Experimental results

Experiments find that Al2O3 (polycrystal, 298 K) has a linear thermal expansion coefficient of 5.5 10⁻⁶/K.
Experiment gives FeCr2O4 (chromite, 298 to 1473 K) a linear thermal expansion coefficient of 9.37 10⁻⁶/K.
Experiment gives H2O (ice) a linear thermal expansion coefficient of 41.7 10⁻⁶/K.
Experiment gives TiC (Fm-3m, NaCl type, 298 to 773 K) a linear thermal expansion coefficient of 6.52 10⁻⁶/K.
Experiment gives Bi (R-3m, A7, along c, 293 to 513 K) a linear thermal expansion coefficient of 16.2 10⁻⁶/K.
Experiments find that Mg2SiO4 (forsterite, mean linear, 373 to 473 K) has a linear thermal expansion coefficient of 9.4 10⁻⁶/K.
Experiment gives Y3Al5O12 (1073 K) a linear thermal expansion coefficient of 7.62 10⁻⁶/K.
Experiment gives NaAl11O17 (polycrystal, β-alumina, nominal formula, 75 K) a linear thermal expansion coefficient of 1.2 10⁻⁶/K.